Experimental results

As measured, C (Fd-3m, film, 6.9e+14 carriers per cm³, diamond, boron-doped, homoepitaxial CVD film, Hall) is found to have a hole mobility of 210 cm²/(V s).
As measured, In0.53Ga0.47As (low doping, low field, 298 K) is found to have a hole mobility of 200 cm²/(V s).